Laboratory data

CoSO4(H2O)6 (298 K) | experimental | heat capacity 84.46 cal/(mol K)
WO3 (300 K) | experimental | heat capacity 18.3 cal/(mol K)
K2SO4 (II, 298 K) | experimental | heat capacity 31.1 cal/(mol K)
Co2As2S2 (constant value given for the temperature range, 283 to 373 K) | experimental | heat capacity 32.9 cal/(mol K)
SiO2 (cristobalite, 300 K) | experimental | heat capacity 10.56 cal/(mol K)
NaCl (298 K) | experimental | heat capacity 11.98 cal/(mol K)
Fe (298 K) | experimental | heat capacity 6.13 cal/(mol K)
Gd (298.15 K) | experimental | heat capacity 8.86 cal/(mol K)
Cr (298 K) | experimental | heat capacity 5.577 cal/(mol K)
SrI2(H2O)1 (276 to 363 K) | experimental | heat capacity 28.5 cal/(mol K)
Cu2Sb | experimental | heat capacity 18.35 cal/(mol K)
ThS2 (298.15 K) | experimental | heat capacity 16.82 cal/(mol K)
Ru (298.15 K) | experimental | heat capacity 5.73 cal/(mol K)
K2O2 (298 K) | experimental | heat capacity 23.94 cal/(mol K)
Na2SO4 (289 to 371 K) | experimental | heat capacity 32.8 cal/(mol K)
Cr2O3 (mean value over a temperature interval, 299 K) | experimental | heat capacity 27.4 cal/(mol K)